{"formula": "Ta2Ni3Se5 (Pnma, X-ray density, 298 K)", "source": "lab-measured", "density [g/cm³]": 8.053}
{"formula": "NiTe2 (P-3m1, cadmium iodide, 357 K)", "source": "lab-measured", "density [g/cm³]": 7.575}
{"formula": "ZrC (Fm-3m, NaCl type)", "source": "lab-measured", "density [g/cm³]": 6.44}
{"formula": "Eu2SnS4 (orthorhombic, from X-ray cell)", "source": "lab-measured", "density [g/cm³]": 4.95}
{"formula": "SiO2 (alpha cristobalite)", "source": "lab-measured", "density [g/cm³]": 2.32}
{"formula": "CoPS (pyrite-type derivative, tetragonal, 298 K)", "source": "lab-measured", "density [g/cm³]": 5.08}
{"formula": "BaTiSi3O9 (benitoite, specific gravity)", "source": "lab-measured", "density [g/cm³]": 3.7}
{"formula": "Mg2Si (cubic)", "source": "lab-measured", "density [g/cm³]": 2}